- Pb0.5Ca0.5Na0.25Nb0.75O3 (ceramic, at 3.5 GHz): static permittivity (lab-measured) 72
- CdS (P63mc, wurtzite, average over directions, 300 K): static permittivity (lab-measured) 9.38
- Bi0.34Pb0.66Sc0.34Ti0.66O3 (film, tetragonal perovskite, 250 nm film, 298 K): static permittivity (lab-measured) 1609
- NdAlO3 (approximate): static permittivity (lab-measured) 22.5